Experimental results

[measured] Mg1.72Fe0.28SiO4 (olivine, 298 K): density = 3.469 g/cm³
[measured] B12P2 (rhombohedral): density = 2.6 g/cm³
[measured] Y3Al5O12 (garnet): density = 4.57 g/cm³
[measured] Mg6Cr2(OH)16CO3(H2O)4 (stichtite, natural massive mineral from Quebec): density = 2.16 g/cm³
[measured] CaAl2Si2O8 (P-1, anorthite, from cell volume): density = 2.765 g/cm³
[measured] NH4I: density = 2.515 g/cm³
[measured] Pt (specific gravity relative to water at 4 C): density = 21 g/cm³
[measured] P (yellow (P4)): density = 1.82 g/cm³
[measured] Zr3Rh (amorphous, melt-spun metallic glass, nominal composition): density = 7.53 g/cm³
[measured] Na3Fe(SO4)3(H2O)3 (ferrinatrite): density = 2.6 g/cm³
[measured] Pd14Ag2Te9 (I4/m, lukkulaisvaaraite, calculated from X-ray cell): density = 9.993 g/cm³
[measured] SrCl2(H2O)6 (P-3): density = 1.93 g/cm³